Laboratory data

Experiments find that Al (273.2 K) has a resistivity of 2.42 μΩ cm. Experiment gives Ag (Fm-3m, fcc) a resistivity of 1.471 μΩ cm. Experiments find that Pt0.949Ir0.051 (composition converted from weight percent) has a resistivity of 19 μΩ cm. Experiment gives Pu (Fm-3m, polycrystal, δ, average of several samples, low-temperature end of phase range) a resistivity of 108 μΩ cm. Experiment gives W (conductivity, at zero frequency, 298 K) a resistivity of 5.49 μΩ cm. Experiment gives Ni3Mn (disordered fcc, atomically disordered, before neutron irradiation) a resistivity of 74 μΩ cm. Experiment gives Cu0.8045Zn0.1955 (350 K) a resistivity of 5.71 μΩ cm. Experiment gives Cu0.823Mn0.121Al0.056 (composition converted from wt%) a resistivity of 43 μΩ cm. Experiment gives Cu (soft conductor copper, 293 K) a resistivity of 1.754 μΩ cm. Experiments find that Cu (150 K) has a resistivity of 0.693 μΩ cm. Experiment gives Cu0.7Zn0.3 (printed as conductivity, 298 K) a resistivity of 6.25 μΩ cm. Experiment gives Cu0.9Ni0.1 (strained or annealed, 77 K) a resistivity of 12.7 μΩ cm.